## U2Ni2In (P4/mbm, powder, Mo2FeB2 type)
Measured results
unit cell: a = 7.39 Å, c = 3.58 Å

## Bi2Se3 (R-3m, tetradymite, 298 K)
Measured results
unit cell: a = 4.14 Å, c = 28.7 Å

## CaAl2Si4O12(H2O)4 (laumontite, natural mineral, ideal formula)
Measured results
unit cell: a = 14.74 Å, b = 13.07 Å, c = 7.55 Å

## Ti4Sb (P63/mmc, Ni3Sn type)
Measured results
unit cell: a = 5.95 Å, c = 4.8 Å

## YbRu4B4 (I41/acd, LuRu4B4 type)
Measured results
unit cell: a = 7.43 Å, c = 14.96 Å

## NiFe3N (cubic, 293 K)
Measured results
unit cell: a = 3.79 Å

## CsZnGdSe3 (orthorhombic, 153 K)
Measured results
unit cell: a = 4.17 Å, b = 15.77 Å, c = 11.01 Å

## NaCl (powder)
Measured results
unit cell: a = 5.63 Å